Laboratory data

NbB2 was studied experimentally, and its microindentation hardness equals 2200 kgf/mm².